Laboratory data

[experimental] Be (polycrystal, sintered): density = 1.9 g/cm³
[experimental] (ZrO2)0.8714(Yb2O3)0.1286: density = 6.9 g/cm³
[experimental] KV(SO4)2(H2O)12 (cubic, 293 K): density = 1.8 g/cm³
[experimental] CrS (hexagonal): density = 4.8 g/cm³
[experimental] CaMg(CO3)2 (R-3, dolomite, 299 K): density = 2.9 g/cm³
[experimental] AgCl (Fm-3m): density = 5.6 g/cm³
[experimental] FeAl2O4 (Fd-3m, hercynite (spinel)): density = 4.3 g/cm³
[experimental] AlN (ceramic, substrate ceramic): density = 3.3 g/cm³